Reported measurements

## HoSb (Fm-3m, NaCl type, for Ho)
Experimental results
effective paramagnetic moment: 10.8 μB

## (Ti0.995V0.005)2O3 (per V atom, fitted above 2 K, for V)
Experimental results
effective paramagnetic moment: 3.3 μB

## FeBr2 (CdI2 type, for Fe)
Experimental results
effective paramagnetic moment: 5.62 μB

## CuS (fit below 100 K, for Cu)
Experimental results
effective paramagnetic moment: 0.58 μB

## YbAl3 (for Yb)
Experimental results
effective paramagnetic moment: 4.62 μB

## Yb2(SO4)3(H2O)8 (for Yb)
Experimental results
effective paramagnetic moment: 4.3 μB

## TbAuGa (Pnma, TiNiSi type, for Tb)
Experimental results
effective paramagnetic moment: 9.7 μB

## NdRh2Ge2 (for Nd)
Experimental results
effective paramagnetic moment: 3.82 μB

## EuSe (Fm-3m, rock salt, for Eu)
Experimental results
effective paramagnetic moment: 8.2 μB

## Ba2CuF6 (C2/m, from Curie-Weiss law, for Cu)
Experimental results
effective paramagnetic moment: 1.85 μB

## CePd2Sn2 (for Ce)
Experimental results
effective paramagnetic moment: 2.5 μB

## CrCl2 (for Cr, 300 K)
Experimental results
effective paramagnetic moment: 5.1 μB

## LaMn0.1Ni0.9O3 (average per Mn or Ni atom)
Experimental results
effective paramagnetic moment: 2.7 μB

## K3Fe(CN)6 (orthorhombic, for Fe, 300 K)
Experimental results
effective paramagnetic moment: 2.25 μB

## Na3UF7 (for U)
Experimental results
effective paramagnetic moment: 3.4 μB

## BaFe4As12 (Im-3, filled skutterudite, for Fe)
Experimental results
effective paramagnetic moment: 1.46 μB